Reported measurements

As measured, Ag2S (high-temperature cubic form) is found to have a formation enthalpy of -29.4 kJ/mol.
TiNi was studied experimentally, and its formation enthalpy equals -67.8 kJ/mol.
CuS (P63/mmc, covellite, 298 K) was studied experimentally, and its formation enthalpy equals -48.5 kJ/mol.
SiO2 (γ-tridymite, γ denotes the low-temperature tridymite form, 298 K) was studied experimentally, and its formation enthalpy equals -908.6 kJ/mol.